Values from experiment

- TiO2 (P42/mnm, rutile, for Ti-O): bond length (experimental) 1.96 Å
- Cs (Im-3m, A2 (bcc), for Cs-Cs, 298 K): bond length (experimental) 5.318 Å